Values from experiment

Experiments find that LaH2 has a density of 5.14 g/cm³.

Experiment gives U (orthorhombic) a density of 19.07 g/cm³.